{"formula": "MgNi2 (298 K)", "source": "experimental", "standard entropy [J/(mol K)]": 88.7}
{"formula": "K2CO3 (298 K)", "source": "experimental", "standard entropy [J/(mol K)]": 157.74}
{"formula": "Ba(OH)2 (orthorhombic)", "source": "experimental", "standard entropy [J/(mol K)]": 100}
{"formula": "Am (298 K)", "source": "experimental", "standard entropy [J/(mol K)]": 55.4}
{"formula": "Sr4Al2O7 (298 K)", "source": "experimental", "standard entropy [J/(mol K)]": 322.57}
{"formula": "GeS2 (298 K)", "source": "experimental", "standard entropy [J/(mol K)]": 87}
{"formula": "NaNO2 (298 K)", "source": "experimental", "standard entropy [J/(mol K)]": 105.9}
{"formula": "SiO2 (tridymite, 298 K)", "source": "experimental", "standard entropy [J/(mol K)]": 45.116}
{"formula": "Fe3O4 (Fd-3m, magnetite, 298.15 K)", "source": "experimental", "standard entropy [J/(mol K)]": 146.1}
{"formula": "Na2WO4", "source": "experimental", "standard entropy [J/(mol K)]": 161}
{"formula": "BiAsO4 (298.15 K)", "source": "experimental", "standard entropy [J/(mol K)]": 168.07}
{"formula": "WCl4 (C2/m, 298 K)", "source": "experimental", "standard entropy [J/(mol K)]": 198.3}
{"formula": "ZnTe (from fit to measured heat capacities, 298 K)", "source": "experimental", "standard entropy [J/(mol K)]": 82.12}
{"formula": "Na2WO4 (cubic, 298 K)", "source": "experimental", "standard entropy [J/(mol K)]": 161}
{"formula": "SrCl2(H2O)2 (298 K)", "source": "experimental", "standard entropy [J/(mol K)]": 217.57}
{"formula": "W (bcc, 298 K)", "source": "experimental", "standard entropy [J/(mol K)]": 32.66}
{"formula": "Ga2O3 (298 K)", "source": "experimental", "standard entropy [J/(mol K)]": 85}
{"formula": "CaO (298.15 K)", "source": "experimental", "standard entropy [J/(mol K)]": 38.1}
{"formula": "LiF (Fm-3m, NaCl type, 298 K)", "source": "experimental", "standard entropy [J/(mol K)]": 35.9}
{"formula": "WS2", "source": "experimental", "standard entropy [J/(mol K)]": 71.1}
{"formula": "U (α, 298 K)", "source": "experimental", "standard entropy [J/(mol K)]": 50.15}
{"formula": "BeF2 (298 K)", "source": "experimental", "standard entropy [J/(mol K)]": 53.4}
{"formula": "SiO2 (α-cristobalite, 298.15 K)", "source": "experimental", "standard entropy [J/(mol K)]": 42.7}
{"formula": "K2SeO4 (298.15 K)", "source": "experimental", "standard entropy [J/(mol K)]": 202.1}